Experimental results

formula, source, quadrupole splitting [mm/s]
"FeTi2O5 (pseudobrookite, approximate, Fe2+, for Fe, 298 K)", experimental, 2.16